Measured properties

Experiment gives Hg0.6Cd0.4Te (297 K) a band gap of 0.42 eV. Experiments find that CdS (P63mc, wurtzite, 4 K) has a band gap of 2.58 eV. Experiments find that Bi2O3 (β) has a band gap of 2.58 eV. Experiment gives CdTl2SnSe4 (α, tetragonal) a band gap of 1.39 eV. Experiments find that MgO (direct) has a band gap of 7.8 eV. Experiment gives SiC (P63mc, 6H, indirect, exciton energy gap, optical absorption, 300 K) a band gap of 2.99 eV. Experiment gives GaAs (used for intrinsic carrier density curves) a band gap of 1.52 eV. Experiments find that CdSe (film, n-type, microcrystalline) has a band gap of 1.7 eV. Experiment gives PtSb2 (thermal gap, intrinsic region, resistivity vs temperature, 120 to 300 K) a band gap of 0.11 eV. Experiments find that GaN has a band gap of 3.45 eV. Experiment gives Li2MgSnSe4 (orthorhombic) a band gap of 2.62 eV. Experiment gives TiS2 (1T) a band gap of 0.17 eV.